By experiment, one obtains for Pr (295 K) a resistivity of 67.3 μΩ cm.

Measurements on Sn (I41/amd, β (white tin), electrical conductivity) yield a resistivity of 10.9 μΩ cm.

Measurements on Hf (298 K) yield a resistivity of 32 μΩ cm.

By experiment, one obtains for LaB4 (293 K) a resistivity of 24 μΩ cm.